Laboratory data

Task: give the experimental result for MnS (Fm-3m, α, B1, above Néel temperature).
Answer: unit cell a = 5.223 Å

Q: What unit cell has been measured for MoSi2 (I4/mmm, tetragonal)?
A: a = 3.2 Å, c = 7.8 Å.

Task: give the experimental result for HgS (α, cinnabar).
Answer: unit cell a = 4.149 Å, c = 9.504 Å

Task: give the experimental result for Ca5(PO4)3(OH) (hydroxylapatite).
Answer: unit cell a = 9.418 Å, c = 6.88 Å

Task: give the experimental result for CdMoTeO6 (tetragonal).
Answer: unit cell c = 9.056 Å

Task: give the experimental result for Al5Pt (decagonal quasicrystal, period along tenfold axis, rounded, along c).
Answer: unit cell c = 16 Å

Q: What unit cell has been measured for ZrSi2 (orthorhombic)?
A: a = 3.72 Å, b = 14.69 Å, c = 3.68 Å.

Q: What unit cell has been measured for K0.46Bi0.46Ba0.08TiO3 (P4mm, ceramic, tetragonal perovskite, 298 K)?
A: c = 4.02 Å.

Q: What unit cell has been measured for Cu3GdS3 (monoclinic Cu3SmS3 type)?
A: a = 6.39 Å, b = 6.78 Å, c = 7.07 Å.

Q: What unit cell has been measured for HgTe (F-43m, coloradoite)?
A: a = 6.448 Å.

Task: give the experimental result for HfAl3 (I4/mmm, TiAl3 type, face-centred tetragonal cell).
Answer: unit cell a = 5.555 Å, c = 8.887 Å

Task: give the experimental result for ErCrO3 (powder, perovskite).
Answer: unit cell a = 5.214 Å, b = 5.503 Å, c = 7.504 Å

Q: What unit cell has been measured for Na2B(OH)4Cl (P4/nmm, teepleite)?
A: a = 7.26 Å, c = 4.85 Å.

Q: What unit cell has been measured for WP (MnP type)?
A: a = 5.732 Å, b = 3.249 Å, c = 6.222 Å.

Task: give the experimental result for Ta2C (P-3m1, powder, anti-CdI2 type).
Answer: unit cell a = 3.104 Å, c = 4.939 Å

Q: What unit cell has been measured for CsC8 (hexagonal)?
A: a = 4.94 Å.